- MoS3 (298 K): formation enthalpy (experimental) -257.3 kJ/mol
- InAs (F-43m, zincblende, 298 K): formation enthalpy (experimental) -54.4 kJ/mol
- MnS (alabandite, 298 K): formation enthalpy (experimental) -214.2 kJ/mol
- Al0.5Fe0.5 (β', 298 K): formation enthalpy (experimental) -25 kJ/mol
- CaAl2O4 (orthorhombic): formation enthalpy (experimental) -2326 kJ/mol
- CrCl3 (298 K): formation enthalpy (experimental) -560 kJ/mol
- NbC (cubic, 298 K): formation enthalpy (experimental) -141.4 kJ/mol
- Al2O3 (R-3c, α, corundum, 298 K): formation enthalpy (experimental) -1669 kJ/mol
- V5Si3 (tetragonal): formation enthalpy (experimental) -462.6 kJ/mol
- AgF(H2O)4: formation enthalpy (experimental) -1388.9 kJ/mol
- LaNi (Cmcm, CrB type): formation enthalpy (experimental) -49.6 kJ/mol
- XeF4 (solid, 298 K): formation enthalpy (experimental) -261.5 kJ/mol
- ThO2 (Fm-3m, CaF2 type, 298 K): formation enthalpy (experimental) -1227 kJ/mol
- Ca3Al2(SiO4)3 (Ia-3d, garnet (grossular), 298.15 K): formation enthalpy (experimental) -6643.1 kJ/mol
- GeP (relative to white phosphorus, 298 K): formation enthalpy (experimental) -27.2 kJ/mol
- PCl5: formation enthalpy (experimental) -463 kJ/mol
- Li2B4O7(H2O)3: formation enthalpy (experimental) -4290.9 kJ/mol
- BaUO3 (perovskite, 298 K): formation enthalpy (experimental) -1690 kJ/mol
- CuN3: formation enthalpy (experimental) 280 kJ/mol
- Ca(OH)2 (298 K): formation enthalpy (experimental) -987 kJ/mol
- Ca2Al2Si3O10(OH)2 (prehnite, 298.15 K): formation enthalpy (experimental) -6193.6 kJ/mol
- DyCl3 (298 K): formation enthalpy (experimental) -933.7 kJ/mol
- H3PO3 (Pna21, 298 K): formation enthalpy (experimental) -971.5 kJ/mol
- FeS (α, 298 K): formation enthalpy (experimental) -95.4 kJ/mol